Zn1.2Ti0.15Zr0.05Fe1.6O4 (α) by measurement -> static permittivity 41
CaTi0.6Al0.2Ta0.2O3 (ceramic, microwave frequency) by measurement -> static permittivity 52
GaP (F-43m, 6e+16 carriers per cm³, zincblende, 80 K) by measurement -> static permittivity 10.8
Nd2SrZnO5 (ceramic, at 9.7 GHz) by measurement -> static permittivity 25.7
K0.47Na0.53NbO3 (free (constant stress), poled along pseudocubic [001], along a) by measurement -> static permittivity 2194
K0.45Sr0.55La0.06Nb1.73O5.19 (composition is that of the melt, along c, 298 K) by measurement -> static permittivity 1650
KAl3Si3O10(OH)2 (muscovite, at 1 MHz, natural mica, 298 K) by measurement -> static permittivity 6.6
BaTiO3 (tetragonal, single-domain, constant stress (free), along c, 298 K) by measurement -> static permittivity 160
Ca(La0.5Ta0.5)O3 (ceramic, at 9.8 GHz) by measurement -> static permittivity 19.5
Ca0.7Nd0.3Ti0.7Al0.3O3 (ceramic, at 8 GHz) by measurement -> static permittivity 43.5
Al2O3 (bulk value at 1 kHz, 298 K) by measurement -> static permittivity 10
CdSe (for longitudinal-wave transducer element) by measurement -> static permittivity 10.2
SiO2 (quartz, in the basal plane) by measurement -> static permittivity 4.44
FeF3(H2O)3 (powder, at 63 MHz, powder value converted to compact solid, 291 K) by measurement -> static permittivity 7.27
PbZr0.4Ti0.6O3 (film, epitaxial 600 nm film on SrTiO3 (100), at 17 kHz, zero bias field, along c) by measurement -> static permittivity 170
CdS (hexagonal 6mm, clamped (constant strain), along c) by measurement -> static permittivity 9.53